CaMoO4 (tetragonal 4/m) | lab-measured | elastic constant C11 145 GPa
CsF (Fm-3m, NaCl structure, adiabatic, 298 K) | lab-measured | elastic constant C11 44 GPa